Measured properties

NpBr4 | lab-measured | melting point 464 °C